[experimental] CdTe (impurities below 2e18 cm-3, 300 K): thermal conductivity = 7.5 W/(m K)
[experimental] SiC (ceramic, 298 to 373 K): thermal conductivity = 70 W/(m K)
[experimental] MgAl2O4 (290 K): thermal conductivity = 20 W/(m K)
[experimental] Pt (pure, 291 K): thermal conductivity = 69.62 W/(m K)